## Ba2NaNb5O15 (orthorhombic tungsten bronze, r23)
Measured results
Pockels coefficient: 13 pm/V

## HIO3 (at 630 nm, α, r41, 298 K)
Measured results
Pockels coefficient: 6.6 pm/V

## NaClO3 (at 400 nm, r41, unclamped)
Measured results
Pockels coefficient: 0.36 pm/V

## CsH2AsO4 (r63)
Measured results
Pockels coefficient: 18.6 pm/V

## LiNbO3 (at 633 nm, r51, low frequency, unclamped)
Measured results
Pockels coefficient: 32.6 pm/V

## Ca3(VO4)2 (R3c, II, trigonal, r24)
Measured results
Pockels coefficient: -1.1 pm/V

## LiNbO3 (at 1152.3 nm, r13, clamped, 298 K)
Measured results
Pockels coefficient: 6.65 pm/V

## NaClO3 (at 633 nm, r41, low frequency 10 kHz, 293 K)
Measured results
Pockels coefficient: 0.4 pm/V

## LiNbO3 (at 630 nm, r51)
Measured results
Pockels coefficient: 32 pm/V

## LiTaO3 (trigonal (3m), r51, high frequency (clamped))
Measured results
Pockels coefficient: 20 pm/V

## Ba0.7Sr0.3TiO3 (film, linear coefficient r, field increasing)
Measured results
Pockels coefficient: 110 pm/V

## GaP (F-43m, at 630 nm, zincblende, r41, clamped)
Measured results
Pockels coefficient: 1.06 pm/V

## NaBrO3 (at 633 nm, r41, low frequency 10 kHz, 293 K)
Measured results
Pockels coefficient: 0.57 pm/V

## BaTiO3 (r42 = r51)
Measured results
Pockels coefficient: 820 pm/V

## NH4H2PO4 (r41)
Measured results
Pockels coefficient: 24.5 pm/V

## Bi12SiO20 (at 632.8 nm, sillenite, r41, 298 K)
Measured results
Pockels coefficient: 4.4 pm/V

## BaTiO3 (at 546 nm, effective rc = r33-(n1/n3)^3 r13, clamped)
Measured results
Pockels coefficient: 23 pm/V

## Ba2NaNb5O15 (orthorhombic, r33, magnitude only, sign not determined)
Measured results
Pockels coefficient: 48 pm/V

## NaNH4SeO4(H2O)2 (phase I, orthorhombic, r41, 296 K)
Measured results
Pockels coefficient: 0.33 pm/V

## BaTiO3 (at 546 nm, tetragonal, effective rc = r33-(no/ne)^3 r13, clamped)
Measured results
Pockels coefficient: 23 pm/V

## NH4H2PO4 (r63, unclamped, 298 K)
Measured results
Pockels coefficient: 8.5 pm/V

## LiTaO3 (r13, clamped)
Measured results
Pockels coefficient: 8 pm/V

## ZnSe (at 548 nm, cubic, r41, unclamped)
Measured results
Pockels coefficient: 2 pm/V

## KH2PO4 (at 633 nm, r41)
Measured results
Pockels coefficient: 8.6 pm/V

## InP
Measured results
Pockels coefficient: 1.45 pm/V

## KNbO3 (at 488 nm)
Measured results
Pockels coefficient: 64 pm/V

## KH2AsO4 (at 535 nm, tetragonal, r63, unclamped, 293 K)
Measured results
Pockels coefficient: 8.7 pm/V

## LiNbO3 (at 1300 nm, r33, approximate value)
Measured results
Pockels coefficient: 30 pm/V

## NH4H2PO4 (largest reported component)
Measured results
Pockels coefficient: 24.5 pm/V

## LiNbO3 (at 633 nm, r22 (r222), unclamped, 0.25 mol% In-doped congruent, 298 K)
Measured results
Pockels coefficient: 5.5 pm/V

## BaTiO3 (at 633 nm, tetragonal, r13, unclamped, derived from measured constants, 296 K)
Measured results
Pockels coefficient: 8 pm/V

## SiO2 (at 633 nm, α-quartz, r11, low frequency 10 kHz, 293 K)
Measured results
Pockels coefficient: 0.48 pm/V